composition & method & thermal conductivity [W/(m K)] \\
\hline
K & experiment & 97.134 \\
Pd0.503Ag0.497 & experiment & 25 \\
ZrC0.820 (293 K) & experiment & 10.3 \\
Fe (100 K) & experiment & 134 \\